formula & method & refractive index \\
\hline
SiO2 (amorphous, at 486.13 nm, vitreous silica, 298 K) & experiment & 1.5 \\
Cr (film, at 2500 nm, indicative, varies with preparation) & experiment & 3.8 \\